Experimental results

Tb (P63/mmc, hP4-La type, to hR24-Pr type, 298 K) | lab-measured | transition pressure 30 GPa
Gd (hR24-Pr type, to mC4-Ce type, 298 K) | lab-measured | transition pressure 60 GPa
Bi (Bi I (rhombohedral), to Bi II (monoclinic), 298 K) | lab-measured | transition pressure 2.5 GPa
Sr2IrO4 (I41/acd, tetragonal I41/acd, to orthorhombic Pbca) | lab-measured | transition pressure 41 GPa
Yb (bcc, to h (hexagonal close-packed)) | lab-measured | transition pressure 26 GPa
LiVO3 (tetrahedral chain structure, to LiNbO3 structure, on compression, after intermediate displacive transitions) | lab-measured | transition pressure 7.2 GPa
FeCr2O4 (cubic spinel, to tetragonal, approximate, 298 K) | lab-measured | transition pressure 12 GPa
NH4HSO4 (I, to phase II, 313 K) | lab-measured | transition pressure 0.12 GPa
Ge (to hp (hexagonal primitive), 300 K) | lab-measured | transition pressure 75 GPa
Th (fcc, to body-centred tetragonal) | lab-measured | transition pressure 63 GPa
CsMnO4 (I, to II, 473 K) | lab-measured | transition pressure 0.94 GPa
RuO2 (P42/mnm, rutile (TiO2 type), to CaCl2 type, second-order) | lab-measured | transition pressure 12 GPa
Zr (ω (hP3, ω-Ti type), to ω′, bcc W type) | lab-measured | transition pressure 30 GPa
KTl (oC48-KTl type, to NaTl type, 298 K) | lab-measured | transition pressure 2 GPa
Cl (solid, to Cl-IV, 300 K) | lab-measured | transition pressure 266 GPa
Nd (hR8-Pr type, to hP3-Nd, 298 K) | lab-measured | transition pressure 35 GPa